Experimental results

| formula | pressure derivative of the bulk modulus, experimental |
|---|---|
| TlSe (I4/mcm, polycrystal, TlSe type (TlSe I), 298 K) | 4.7 |
| Pt (isothermal, Vinet equation-of-state fit to shock and static data, 300 K) | 5.2 |
| ZnO (4-coordinate) | 3.6 |
| C70 (fcc C70 fullerite) | 16 |
| Au (adiabatic) | 6.13 |
| Fe (P63/mmc, hcp, equation-of-state fit extrapolated to zero pressure) | 5.33 |
| CdTe | 4.3 |
| Cd (isothermal) | 4.9 |
| NiS (powder, NiAs type) | 4.4 |
| Fe2SiO4 (Pnma, fayalite (olivine), adiabatic modulus, isothermal derivative) | 4.85 |
| CsBr (Pm-3m, CsCl type, adiabatic, 286 K) | 5.38 |
| C (graphite) | 9 |